Reported measurements

| formula | elastic constant C23 [GPa], lab-measured |
|---|---|
| FeSiO3 (ferrosilite (orthorhombic pyroxene), 298 K) | 55 |
| Co2SiO4 (300 K) | 103 |
| MgSiO3 (perovskite, adiabatic, 298 K) | 146 |
| Ba2NaNb5O15 (orthorhombic mm2, constant electric field) | 52 |